Laboratory data

## Cs2LiYCl6 (Fm-3m, elpasolite, Ce-doped)
Experimental results
density: 3.31 g/cm³

## Ag0.70Pb1.60Bi1.35Sb1.35S6 (staročeskéite, calculated from X-ray cell)
Experimental results
density: 6.191 g/cm³

## Li (6Li isotope)
Experimental results
density: 0.46 g/cm³

## Pb3Ge(SO4)2(OH)6(H2O)3 (fleischerite, calculated from X-ray cell)
Experimental results
density: 4.59 g/cm³

## CaCO3 (Pnma, aragonite, specific gravity)
Experimental results
density: 2.94 g/cm³

## Hf5GaSb3 (hexagonal, X-ray density)
Experimental results
density: 12.398 g/cm³

## Se (trigonal, 300 K)
Experimental results
density: 4.838 g/cm³

## Re5Si3
Experimental results
density: 15.44 g/cm³

## FeTiO3 (R-3, ilmenite, printed as specific gravity)
Experimental results
density: 4.7 g/cm³

## FeS2 (pyrite, specific gravity)
Experimental results
density: 5 g/cm³

## Mg2SiO4 (forsterite, synthetic, grown from boric acid flux)
Experimental results
density: 3.27 g/cm³

## Ag2In2SiS6 (monoclinic, calculated from X-ray cell)
Experimental results
density: 4.443 g/cm³